Experimental results

When Au (bonding wire) is measured, the melting point is 1063 °C.